Values from experiment

Task: give the experimental result for ZnO (hexagonal).
Answer: elastic constant C44 42 GPa

Task: give the experimental result for NaBr (293 K).
Answer: elastic constant C44 9.7 GPa